- Hg0.3Cd0.7Te ((111) face, Br:HBr etched surface, with Au, 293 K): Schottky barrier for electrons (lab-measured) 0.79 eV